Experimental results

formula & method & density [g/cm³] \\
\hline
CaSb4O4(SO4)2(OH)2(H2O)2 (peretaite) & experiment & 3.8 \\
K2HfF6 & experiment & 4.76 \\
Pb(H2O)10Zn12(OH)20(H2O)(SO4)3 (haywoodite, calculated from X-ray cell) & experiment & 3.128 \\
UB4 (P4/mbm, ThB4 type, theoretical (X-ray) density) & experiment & 9.38 \\
CsBH4 & experiment & 2.4 \\
PbTiO3 (tetragonal) & experiment & 7.82 \\
Pt3Si (C2/m, α, low-temperature, GePt3 type) & experiment & 17.56 \\
UO2 (cubic) & experiment & 10.96 \\